Laboratory data

composition & method & static permittivity \\
\hline
CuCl (298 K) & experiment & 6.3 \\
YMnO3 (hexagonal, approximate, 50 Hz to 50 MHz, grown from Bi2O3 melt, along c, 298 K) & experiment & 20 \\